La3Pd5Si is a metal (Eg = 0 eV).

For La5Si3, the band gap is zero.